Values from experiment

[experimental] PdP2 (approximate): melting point = 1150 °C